C3N4 (powder, graphitic, C 1s, sp2 carbon in N=C-N, for C, 298 K) was studied experimentally, and its core-level binding energy equals 288.4 eV.

CuAu3 (4d5/2, for Au) was studied experimentally, and its core-level binding energy equals 334.7 eV.

As measured, Sr (3d5/2, for Sr) is found to have a core-level binding energy of 134.1 eV.

As measured, Ni(OH)2 (film, 1s, OH- signal, passive film on Ni, for O) is found to have a core-level binding energy of 531.6 eV.